Laboratory data

compound	Néel temperature (experimental) [K]
MnAu2 (helical order below)	363
SrFe2As2 (simultaneous with structural transition)	220